Researchers measured Ta2O5 and found that its band gap is 3.9 eV.
Researchers measured Te (direct) and found that its band gap is 0.3 eV.
When C (diamond, approximate value) is measured, the band gap is 5.39 eV.
When Bi2Te3 (rhombohedral, indirect, 298 K) is measured, the band gap is 0.13 eV.
Researchers measured GaAs (approximate value, 300 K) and found that its band gap is 1.4 eV.
Researchers measured GaN (film, hexagonal, homoepitaxial layer, reflectance, 10 K) and found that its band gap is 3.5 eV.
When GaAs (film, epilayer on Si under biaxial tensile strain, heavy-hole band gap, photoluminescence excitation, 4.5 K) is measured, the band gap is 1.49 eV.
Researchers measured ZnSe (direct, approximate, 298 K) and found that its band gap is 2.7 eV.
When P (polycrystal, black phosphorus, orthorhombic, approximate, p-type) is measured, the band gap is 0.35 eV.
When Cs2TiBr6 (direct) is measured, the band gap is 1.8 eV.
When InSe is measured, the band gap is 1.25 eV.
When PbTe (constant at and below about 10 K, p-n junction photovoltaic spectrum, 10 K) is measured, the band gap is 0.18 eV.
When Al2O3 (R-3c, sapphire, parallel orientation) is measured, the band gap is 8.0 eV.
When S (0 K) is measured, the band gap is 3.6 eV.
When Pb0.8Sn0.2Te (Fm-3m, NaCl type, direct, 300 K) is measured, the band gap is 0.2 eV.
Researchers measured Ga0.29In0.71As (polycrystal, direct, n = 5e16 to 2.5e18 cm-3, photoconductivity, 210 K) and found that its band gap is 0.6 eV.
When SnO2 is measured, the band gap is 3.54 eV.
When TmTe (Fm-3m, rocksalt) is measured, the band gap is 0.3 eV.
When BaTaO2N (Pm-3m, cubic perovskite) is measured, the band gap is 1.8 eV.
Researchers measured Pb0.81Sn0.19Te (laser emission, 12 K) and found that its band gap is 0.08 eV.
Researchers measured GaAs (F-43m, zincblende, direct, Γ15v to Γ1c) and found that its band gap is 1.55 eV.
When InAs (direct, from extrapolating squared absorption coefficient to zero, optical absorption, 298 K) is measured, the band gap is 0.35 eV.
Researchers measured Nd0.5Sr0.5MnO3 (charge-ordering gap, below charge-ordering temperature, zero field, vacuum tunneling) and found that its band gap is 0.25 eV.
When AgBiS2 (P-3m1, β, hexagonal) is measured, the band gap is 1.2 eV.
Researchers measured InAs (cubic, 300 K) and found that its band gap is 0.36 eV.
When Si (indirect, crystalline, 300 K) is measured, the band gap is 1.12 eV.
Researchers measured KI and found that its band gap is 6.3 eV.
Researchers measured CsF (Fm-3m, rock salt, mostly low-temperature values) and found that its band gap is 9.8 eV.
Researchers measured CuAlS2 (I-42d, chalcopyrite, 298 K) and found that its band gap is 3.5 eV.
When CdGeAs2 (I-42d, chalcopyrite) is measured, the band gap is 0.55 eV.
When CdSe (P63mc, wurtzite) is measured, the band gap is 1.81 eV.
When KBr (Fm-3m, rock-salt, approximate) is measured, the band gap is 7.5 eV.